Reported measurements

Measurements on SrPdNiGe2 (I4/mmm, polycrystal, ThCr2Si2 type, Ni fraction x = 0.5 on Pd site) yield a superconducting temperature of 2.1 K.

By experiment, one obtains for TlBa2CaCu2O7 (film, Tl-1212, end of broad transition, on LaAlO3) a superconducting temperature of 70 K.

Measurements on Pd7P3 (low-temperature) yield a superconducting temperature of 0.7 K.

Measurements on Pb (pure bulk) yield a superconducting temperature of 7.23 K.

Measurements on Os yield a superconducting temperature of 0.71 K.

Measurements on V3Al (Pm-3n, film, Cr3Si type, metastable, vacuum codeposited) yield a superconducting temperature of 9.6 K.

By experiment, one obtains for NaFe0.95Co0.05As (approximate) a superconducting temperature of 18 K.

Measurements on MgB2 (polycrystal, onset, wire filament, not densified) yield a superconducting temperature of 37.4 K.